Laboratory data

Researchers measured MnTiO3 (approximate value) and found that its Néel temperature is 60 K. Researchers measured HoMnO3 (Pnma, orthorhombic perovskite) and found that its Néel temperature is 42 K. When GdCo2B2 is measured, the Néel temperature is 25 K. When GdBa2Cu3O6 (rare-earth sublattice ordering, for Gd) is measured, the Néel temperature is 2.2 K. Researchers measured Cr0.973Co0.027 and found that its Néel temperature is 336 K. Researchers measured DyFeO3 (Pnma, orthorhombic perovskite, ordering of Dy sublattice only, not Fe) and found that its Néel temperature is 3.5 K. When Ho (helical to paramagnetic) is measured, the Néel temperature is 130 K. When Ru2MnSi is measured, the Néel temperature is 313 K.